Measured properties

Measurements on SrIn0.5Nb0.5O3 (perovskite, cubic or pseudocubic cell) yield a unit cell of a = 4.057 Å.
Measurements on Ba(Ca0.33Nb0.67)O3 (hexagonal ordered Ba(Sr0.33Ta0.67)O3 type) yield a unit cell of a = 5.92 Å, c = 7.25 Å.